composition	electronic permittivity (measured)
V2O5 (along a)	4.28
CdS (P63mc, wurtzite)	5.26
EuO (Fm-3m)	3.85
NaCl (rock-salt, square of optical refractive index)	2.25
CsBr	2.8
NaI	3.16
Na0.76Ca0.24Al1.24Si2.76O8 (plagioclase, optical frequencies, natural mineral)	2.39
BaBiO3	5.7
KCl	2.15
RbI (from n squared)	2.6
In2O3 (film)	4
MnTe (hexagonal, unpolarised light, 300 K)	11.5
ZnO	3.73
SiO2	2.37
CuBr (F-43m, sphalerite)	4.4
Sn (diamond)	24
Cu1.9Ge1.1Se2.7P0.3 (F-43m, polycrystal, zincblende, p-type, 298 K)	11
Si (Fd-3m, diamond)	12
PbSe (film, 8.7e+17 carriers per cm³, p-type epitaxial on NaCl, oscillator fit)	23.4
ZnSe (300 K)	5.3
CsI	3
CaSO4 (anhydrite, at optical frequencies, along c)	2.61
HgS (synthetic crystal, along c, 300 K)	7.9
KMg3AlSi3O10(OH)2 (phlogopite, at optical frequencies, along b)	2.58
KF (square of refractive index, labelled sodium D line)	1.86
NiFe2O4 (at 5000 nm, spinel, real part at about 5 um, above lattice modes)	7
NaBr	2.63
Ge (298 K)	16
LiNbO3 (at 1060 nm, square of refractive index at 1.06 um)	4.5
Se (crystalline, in the basal plane, 298 K)	8
SrSe (Fm-3m, rock-salt)	4.8
Xe (solid)	2